Laboratory data

Experiments find that WSi2 (50 g load) has a microindentation hardness of 1080 kgf/mm².
Experiments find that TiB2 has a microindentation hardness of 3400 kgf/mm².
Experiment gives Mn2SiO4 (Pnma, tephroite) a microindentation hardness of 950 kgf/mm².
Experiment gives TaSi2 (CrSi2 type, 100 g load) a microindentation hardness of 1560 kgf/mm².
Experiments find that Al0.9881Si0.0119 (polycrystal, solid-solution grain in air-cooled alloy, composition from hardness calibration curve, 298 K) has a microindentation hardness of 44.5 kgf/mm².
Experiments find that NbB2 (30 g load) has a microindentation hardness of 2600 kgf/mm².
Experiment gives Cu3AsS4 (enargite, natural mineral, mean value) a microindentation hardness of 239 kgf/mm².
Experiments find that VSi2 (100 g load) has a microindentation hardness of 1090 kgf/mm².
Experiment gives Mg (polycrystal, 50 g load) a microindentation hardness of 35 kgf/mm².
Experiment gives Cr23C6 (complex fcc, 50 g load) a microindentation hardness of 1300 kgf/mm².
Experiments find that ZrB2 (hexagonal) has a microindentation hardness of 2200 kgf/mm².
Experiment gives CeB6 (load 30 g) a microindentation hardness of 3140 kgf/mm².
Experiment gives Cu3Au (ordered, 20 g load, 30 s dwell, 653 K) a microindentation hardness of 94.2 kgf/mm².
Experiments find that TiC (Fm-3m, B1, 50 g load) has a microindentation hardness of 3200 kgf/mm².
Experiments find that CrSi (P213, B20, 100 g load) has a microindentation hardness of 1000 kgf/mm².
Experiment gives Mo2B a microindentation hardness of 2500 kgf/mm².
Experiment gives FeSi2.33 (α-lebauite, load 70 g) a microindentation hardness of 870 kgf/mm².
Experiments find that MoB2 (100 g load) has a microindentation hardness of 1280 kgf/mm².
Experiment gives TiC0.95 (carbide phase in Co-cemented carbide) a microindentation hardness of 2550 kgf/mm².
Experiment gives Cu (film, electrodeposited from sulfate bath at 30 C, as deposited) a microindentation hardness of 110 kgf/mm².
Experiment gives NbC (polycrystal, load 80-100 g, 10 s; hot-pressed and annealed) a microindentation hardness of 2140 kgf/mm².
Experiment gives Al3Mg4 (polycrystal, γ, 50 g load) a microindentation hardness of 226 kgf/mm².
Experiment gives ZrC (50 g load, 293 K) a microindentation hardness of 2560 kgf/mm².
Experiments find that Mo has a microindentation hardness of 190 kgf/mm².
Experiment gives Cd (film, hexagonal, electrodeposited from cyanide solution) a microindentation hardness of 30 kgf/mm².
Experiments find that Pb6Sb14S27 (zinkenite, natural mineral, mean value) has a microindentation hardness of 178 kgf/mm².
Experiment gives Nb0.63Ir0.37 a microindentation hardness of 1010 kgf/mm².
Experiment gives Cu6Sn5 (η) a microindentation hardness of 365 kgf/mm².
Experiment gives AsSe0.8 (amorphous) a microindentation hardness of 66 kgf/mm².
Experiment gives Mn0.96Ti0.03S (Fm-3m, α, quenched solid solution) a microindentation hardness of 215 kgf/mm².
Experiment gives SiC (β, cubic) a microindentation hardness of 2500 kgf/mm².
Experiment gives Cr7C3 a microindentation hardness of 1336 kgf/mm².